| formula | reflectance [%], experimental |
|---|---|
| FeS2 (Pa-3, at 625 nm, pyrite, in air, mean of natural samples) | 53.9 |
| Pb14Ag5Sb21S48 (P21/c, at 400 nm, fizélyite, R1, lower of two polarised reflectances) | 41.6 |